Laboratory data

[experimental] Ce: density = 6690 kg/m³
[experimental] SiO2 (amorphous, silica glass, 500 K): density = 2190 kg/m³